compound & method & magnetic order \\
\hline
UPt3 (very weak small-moment order, possibly related to crystal imperfections) & experiment & antiferromagnetic \\
FeO(OH) (feroxyhyte (delta')) & experiment & ferrimagnetic \\
CeFe1.7Ir0.3Al10 (Cmcm, polycrystal, YbFe2Al10 type) & experiment & antiferromagnetic \\
TbTiO3 (Pnma, perovskite, FxCy configuration) & experiment & ferrimagnetic \\
FeCl2 (metamagnetic, zero field) & experiment & antiferromagnetic \\
Er3Fe5O12 (Ia-3d, garnet) & experiment & ferrimagnetic \\
YFe2O3.91 & experiment & ferrimagnetic \\
CeAuIn & experiment & antiferromagnetic \\
KMnCl3 (Pnma, α, G-type) & experiment & antiferromagnetic \\
Ho0.2Tb0.8 (planar ferromagnet, helical at higher temperature) & experiment & ferromagnetic \\
AlCMn3 (cubic perovskite) & experiment & ferromagnetic \\
CeAl (weak field, metamagnetic, non-collinear) & experiment & antiferromagnetic \\
Fe4N (described as weakly ferromagnetic) & experiment & ferromagnetic \\
LiFe2F6 (trirutile) & experiment & antiferromagnetic \\
Ni0.43Pt0.57 & experiment & ferromagnetic \\
Fe0.5Ni0.5 (alloy, 50% each) & experiment & ferromagnetic \\